Measured properties

## Hf (hcp (α), 293 K)
Lab-measured results
density: 13.28 g/cm³

## ThS2 (given as specific gravity)
Lab-measured results
density: 7.36 g/cm³